By experiment, one obtains for Bi2Se3 (R-3m, tetradymite-type) a unit cell of a = 4.136 Å, c = 28.615 Å.
By experiment, one obtains for AuGa (MnP type) a unit cell of a = 6.397 Å, b = 6.267 Å, c = 3.421 Å.
By experiment, one obtains for SrSi2 (I41/amd, α-ThSi2 type, high-pressure high-temperature synthesised form) a unit cell of a = 4.438 Å, c = 13.83 Å.
By experiment, one obtains for LaN (rock salt) a unit cell of a = 5.286 Å.
By experiment, one obtains for Y0.40Tm0.60NiO3 (powder, monoclinic perovskite, 295 K) a unit cell of a = 5.157 Å, b = 5.508 Å, c = 7.39 Å.
By experiment, one obtains for Tm6MnGe2S14 (P63) a unit cell of a = 9.65 Å, c = 5.84 Å.
Measurements on ThZn4 (body-centred tetragonal) yield a unit cell of a = 4.273 Å, c = 10.395 Å.
Measurements on Rh (fcc, 293 K) yield a unit cell of a = 3.796 Å.